Laboratory data

When P (gamma-P4 (white), low-temperature modification, for P-P) is measured, the bond length is 2.2 Å.